Li3CuO3 has a band gap of 0.88 eV.

Li4CdGe2S7 has a 3.6 eV band gap.